Experimental results

According to lab measurements, K2In2As3 (monoclinic, 298 K) has a unit cell of a = 14.344 Å, b = 7.112 Å, c = 15.85 Å.

In the laboratory, Cs4SiTe4 (cubic) shows a unit cell of a = 15.081 Å.

According to lab measurements, Ba(In0.5Nb0.5)O3 ((NH4)3FeF6 type ordered perovskite) has a unit cell of a = 8.279 Å.

According to lab measurements, Lu11Ni60C6 (Im-3m, cubic) has a unit cell of a = 12.422 Å.

In the laboratory, ZnSO4(H2O)7 (zinc-melanterite) shows a unit cell of a = 14.04 Å, b = 6.51 Å, c = 10.99 Å.

According to lab measurements, YBO3 (hexagonal) has a unit cell of a = 3.776 Å, c = 8.806 Å.

In the laboratory, K2CO3 (γ, monoclinic setting P2_1/c11, unique axis a, 296 K) shows a unit cell of a = 9.841 Å, b = 5.638 Å, c = 6.876 Å.

In the laboratory, Ni50Mn37In2.6Sn10.4 (Fm-3m, L2_1 Heusler austenite) shows a unit cell of a = 5.993 Å.

In the laboratory, NaAl11O17 (P63/mmc, β-Al2O3, typical cell, varies with Na2O content) shows a unit cell of a = 5.593 Å, c = 22.61 Å.

In the laboratory, Hf (Im-3m, β, bcc, above 1995 C) shows a unit cell of a = 3.61 Å.

In the laboratory, PrRu3B2 (P6/mmm, hexagonal CeCo3B2 type) shows a unit cell of c = 3.015 Å.

According to lab measurements, CuHg2S2I (orthorhombic) has a unit cell of a = 12.618 Å, b = 7.224 Å, c = 6.937 Å.

In the laboratory, AlPO4 (P3121, berlinite (alpha)) shows a unit cell of a = 4.941 Å, c = 10.94 Å.

According to lab measurements, Ti0.31Cr0.49V0.20H0.5 (powder, bcc, desorption cycle, residual hydrogen) has a unit cell of a = 3.111 Å.

According to lab measurements, TbMn6Sn6 (P6/mmm, HfFe6Ge6 type) has a unit cell of a = 5.53 Å, c = 9.023 Å.

According to lab measurements, HfSiO4 (I41/a, scheelite type) has a unit cell of a = 4.719 Å, c = 10.433 Å.

In the laboratory, Mn2(PO4)(OH) (triploidite) shows a unit cell of a = 12.366 Å, b = 13.296 Å, c = 9.94 Å.

In the laboratory, GdBa2Cu3O7 (nominal O7) shows a unit cell of b = 3.896 Å.

According to lab measurements, Na2MgAlF7 (weberite, 298 K) has a unit cell of a = 7.051 Å, b = 9.968 Å, c = 7.285 Å.

According to lab measurements, Ag3As (ε-phase (CuZn3) type) has a unit cell of a = 2.896 Å, c = 4.709 Å.

In the laboratory, Be3P2 (Ia-3, D5_3 (bixbyite type)) shows a unit cell of a = 10.15 Å.

According to lab measurements, Xe (fcc) has a unit cell of a = 6.25 Å.

In the laboratory, Fe2LuH1.5 (cubic) shows a unit cell of a = 7.5 Å.

According to lab measurements, TbMnO3 (orthorhombic perovskite) has a unit cell of a = 5.293 Å, b = 5.838 Å, c = 7.403 Å.